TiC (at 589 nm) by measurement -> reflectance 47 %
TiO2 (P42/mnm, at 546 nm, rutile, extraordinary e' vibration, may be off the c axis) by measurement -> reflectance 23.1 %
W (at 193 nm) by measurement -> reflectance 64 %
Zn (at 6750 nm, cast) by measurement -> reflectance 97.2 %
Co (at 5240 nm) by measurement -> reflectance 86.2 %
PbAs2S4 (P21/c, at 640 nm, sartorite, R1, polished section) by measurement -> reflectance 30.8 %
CsI (at 50000 nm, polished surface) by measurement -> reflectance 7 %
Pb9As13S28 (P21, at 700 nm, liveingite, R1, minimum for polarised light) by measurement -> reflectance 30 %
Cu (at 589 nm, polished section of native copper, in air) by measurement -> reflectance 87 %
Zn (at 2000 nm) by measurement -> reflectance 94.1 %
Sb2S3 (Pnma, at 640 nm, stibnite, R2, higher of the two polarised reflectances) by measurement -> reflectance 42.6 %
PbSb2S4 (at 589 nm, zinkenite, in air; composition reported between PbSb2S4 and Pb6Sb14S27, along c) by measurement -> reflectance 41.38 %